According to lab measurements, Li2SO4(H2O) (monoclinic, 298 K) has an elastic constant C25 of 5.7 GPa.